Experimental results

By experiment, one obtains for Pb2Au (I4/mcm, C16) a superconducting temperature of 3.15 K. By experiment, one obtains for YBa2Cu3O7 (ceramic) a superconducting temperature of 92.1 K.